Experimental results

Researchers measured (NH4)2CuCl4 and found that its magnetic order is antiferromagnetic. When Ca3Ru2O7 (zero-field ground state) is measured, the magnetic order is antiferromagnetic. Researchers measured Ho (helical antiferromagnetic at higher temperature) and found that its magnetic order is ferromagnetic. Researchers measured EuGa2 (low-temperature phase, metamagnetic in applied field) and found that its magnetic order is antiferromagnetic. When LaFeO3 (film, orthorhombic, MBE film on SrTiO3(001)) is measured, the magnetic order is antiferromagnetic. When AgF2 (predominantly antiferromagnetic, below -110 C) is measured, the magnetic order is antiferromagnetic. Researchers measured CeAl2 (Fd-3m, cubic Laves, modulated structure) and found that its magnetic order is antiferromagnetic. Researchers measured TbAs (type II) and found that its magnetic order is antiferromagnetic. Researchers measured Cu3(CO3)2(OH)2 (P21, azurite) and found that its magnetic order is antiferromagnetic. When Mn3GaC (Pm-3m, cubic perovskite type, below 165 K, ferromagnetic from 165 to 255 K) is measured, the magnetic order is antiferromagnetic. Researchers measured Fe0.75Ti0.25OF (P42/mnm, rutile) and found that its magnetic order is antiferromagnetic. Researchers measured Pr0.64Ca0.36Mn0.97Cr0.03O3 and found that its magnetic order is ferromagnetic. Researchers measured Cs2MnCl4(H2O)2 and found that its magnetic order is antiferromagnetic. Researchers measured LiMnFeF6 (P321) and found that its magnetic order is ferrimagnetic. Researchers measured Ni47.7Mn31.1Ga21.2 (film, epitaxial film on MgO(100)) and found that its magnetic order is ferromagnetic. Researchers measured Co2HfGa and found that its magnetic order is ferromagnetic.